Band gap
- Bi2Ti2O7: 3.0 eV
- BiPt: 0 eV